Reported measurements

According to lab measurements, Al2O3 (MgO doped) has a Vickers hardness of 12 GPa.
In the laboratory, Nb4AlC3 (ceramic) shows a Vickers hardness of 2.6 GPa.
According to lab measurements, Tl has a Vickers hardness of 0.009 GPa.
According to lab measurements, Si5.7Al0.3O0.3N7.7 (ceramic, β-SiAlON, 10 kgf load) has a Vickers hardness of 15.5 GPa.
In the laboratory, Co77.5Si12.5B10 (amorphous, metallic glass) shows a Vickers hardness of 11.2 GPa.
According to lab measurements, CrN has a Vickers hardness of 10.78 GPa.
According to lab measurements, SiC (ceramic) has a Vickers hardness of 33 GPa.
In the laboratory, (ZrO2)0.97(Y2O3)0.03 (ceramic, tetragonal, load 100 N, TZP ceramic 2, 298 K) shows a Vickers hardness of 13.6 GPa.
According to lab measurements, SiC (ceramic, 2.2 wt% Al4C3 additive, hot pressed 2200 C, mixed polytypes) has a Vickers hardness of 21.7 GPa.
According to lab measurements, (ZrO2)0.97(Y2O3)0.03 (ceramic, tetragonal, 98.9% dense, grain size 0.53 um, traces of cubic phase) has a Vickers hardness of 11 GPa.
In the laboratory, Si3N4 (P63/m, β) shows a Vickers hardness of 12.7 GPa.
According to lab measurements, Ni (polycrystal, hot-pressed interlayer between steel and Ni3Al) has a Vickers hardness of 1.4 GPa.